Measured properties

Measurements on SrSO4 (celestite, at radio frequency, along c) yield a static permittivity of 8.26.

Measurements on CdF2 (Fm-3m, fluorite, 80 K) yield a static permittivity of 7.78.

Measurements on Ba4La2Ti4Ta6O30 (ceramic, at microwave frequency) yield a static permittivity of 131.8.

Measurements on Ni0.2Nb0.4Ti0.4O2 (ceramic, at microwave frequency) yield a static permittivity of 78.

By experiment, one obtains for AsCl3 (at 375 MHz, 223 K) a static permittivity of 3.6.

Measurements on SiO2 (amorphous, at 10 GHz, 298 K) yield a static permittivity of 3.8.

By experiment, one obtains for Ba0.5La0.5Mg0.25Ti0.75O3 (ceramic, at microwave frequency) a static permittivity of 60.9.

By experiment, one obtains for SiO2 (amorphous, at 1 MHz, 298 K) a static permittivity of 3.78.

By experiment, one obtains for Pb0.75Sn0.25Te (bulk crystal, p-type, p about 1-10 x 10^17 cm-3, 80 K) a static permittivity of 1750.

Measurements on Ge (Fd-3m, diamond, very long wavelength limit, far infrared) yield a static permittivity of 16.03.

By experiment, one obtains for KF (Fm-3m, NaCl structure, 350 K) a static permittivity of 5.58.

Measurements on K0.44Na0.52Li0.04Nb0.86Ta0.1Sb0.04O3 (ceramic, grain-textured) yield a static permittivity of 1570.

Measurements on GaAs (clamped) yield a static permittivity of 13.2.

Measurements on SiO2 (α-quartz, constant strain (clamped), along c, 293 K) yield a static permittivity of 4.634.

Measurements on TiO2 (I41/amd, anatase) yield a static permittivity of 36.

Measurements on SiO2 (amorphous, fused quartz, same value 60 Hz to 1 GHz, 298 K) yield a static permittivity of 3.78.